Reported measurements

Measurements on MnPSe3 (R3, FePSe3 type) yield a unit cell of a = 6.38 Å.
By experiment, one obtains for CuGd2Mn2Ge3O12 (Ia-3d, garnet) a unit cell of a = 12.475 Å.
Measurements on Mn4SiO7 (welinite) yield a unit cell of a = 8.155 Å, c = 4.785 Å.
By experiment, one obtains for Pb5Bi6Se14 (monoclinic) a unit cell of c = 21.569 Å.
Measurements on AgTbSe2 (tetragonal, AgYbS2 type) yield a unit cell of a = 7.98 Å, c = 12.35 Å.
Measurements on TiC yield a unit cell of a = 4.3 Å.
Measurements on NiZrH2.7 (filled-up CrB type, oC~19) yield a unit cell of a = 3.53 Å, b = 10.48 Å, c = 4.3 Å.
Measurements on BaZr0.5Ce0.3Y0.2O3 (powder, cubic perovskite, oxygen-deficient (O3-delta), 298 K) yield a unit cell of a = 4.307 Å.
By experiment, one obtains for P5N5Cl10 (cyclic pentamer) a unit cell of a = 19.37 Å, b = 15.42 Å, c = 6.23 Å.
Measurements on Hg1.24TiS2 (monoclinic, incommensurate (3+1)-dimensional layered, Hg sublattice) yield a unit cell of b = 2.757 Å.
Measurements on VSe2 yield a unit cell of c = 6.104 Å.
By experiment, one obtains for GaTaO4 (P42/mnm, rutile type) a unit cell of a = 4.568 Å, c = 2.964 Å.
Measurements on Mg3Sb2 (P-3m1, La2O3 type) yield a unit cell of a = 4.58 Å, c = 7.24 Å.
By experiment, one obtains for Mn (β-Mn) a unit cell of a = 6.3 Å.
Measurements on S (polymeric S∞ (catena)) yield a unit cell of a = 13.8 Å, c = 9.25 Å.
Measurements on Co2Sc (Fd-3m, MgCu2 type) yield a unit cell of a = 6.928 Å.
By experiment, one obtains for La3Ni13B2 (P6/mmm, 298 K) a unit cell of c = 10.942 Å.
Measurements on Fe2(SO4)3 (R-3) yield a unit cell of a = 8.236 Å, c = 22.166 Å.
By experiment, one obtains for Cd5(PO4)3Br (P63/m, apatite) a unit cell of a = 9.733 Å, c = 6.468 Å.
By experiment, one obtains for NH4NO3 (V) a unit cell of c = 9.795 Å.
Measurements on GdFe5 (hexagonal) yield a unit cell of a = 4.92 Å, c = 4.11 Å.
Measurements on Zn3As2 (tetragonal) yield a unit cell of a = 8.316 Å, c = 11.76 Å.
Measurements on CaAl2Si2O8(H2O)4 (gismondine) yield a unit cell of c = 9.829 Å.
By experiment, one obtains for LiAlO2 (γ) a unit cell of a = 5.169 Å, c = 6.268 Å.